Experimental results

composition	transition pressure (experimental) [kbar]
TiO2 (P42/mnm, rutile, to TiO2 (II), PbO2 structure)	60
SrB2O4 (I (orthorhombic), to phase III, orthorhombic; treatment at 600 C, 873 K)	8
I2 (approximate, onset of molecular dissociation)	210
Ge (Fd-3m, diamond, to beta-Sn structure)	100
NaCl (Fm-3m, B1 (NaCl type), to B2 (CsCl type), 296 K)	300
Ag2HgI4 (β, first transition, from the ambient β phase, 298 K)	6.1
GaP (diamond cubic type (covalent), to tin-like metallic structure, on loading, approximate, 298 K)	220
PbSe (first transition, to intermediate high-pressure phase)	43
KC8 (stage 1, approximate; to stage 3/2, coexisting with stage 1, 298 K)	15
Fe (under shock loading)	130
Ge (Fd-3m, diamond, to white Sn structure)	90
GaP (to metallic phase, increasing pressure)	220
CeSb (Fm-3m, B1, to distorted B2 structure, midpoint of hysteresis (110 up, 60 down))	85
GaAs (to metallic phase; pressure-scale fixed point)	190
RbCl (Fm-3m, NaCl type, to CsCl type)	5.7
BN (graphite-like, to diamond-like (sphalerite or wurtzite) form, approximate)	120
RbCl (Fm-3m, rock salt, to CsCl structure, 298 K)	5.7
CdTe (F-43m, zinc blende, to rocksalt structure, approximate)	35
KNO3	3.6
KBr	18.1
Mg2SiO4 (β, to γ (spinel), at 1000 C, coexisting with stishovite, 1273 K)	190
Fe (α, to ϵ, shock loading)	130
CdTe (F-43m, zinc blende, to NaCl structure, increasing pressure)	32
Cs (Cs II, to Cs III, isostructural)	42
Li (Im-3m, bcc, to a high-pressure form of unknown structure, 296 K)	70
PbS (second transition, from intermediate high-pressure phase)	215
Ce (γ, to α (isostructural volume collapse), 298 K)	8
GaP (to tetragonal GaP II, probably disordered beta-Sn type, on loading, 301 K)	215
BaF2 (Fm-3m, fluorite, to orthorhombic alpha-PbCl2 structure, 298 K)	30.8
HgI2 (P42/nmc, red, to high-pressure yellow phase)	13
H2O (ice I, to ice III, 251 K)	2.08
Ce (α, to alpha' phase)	50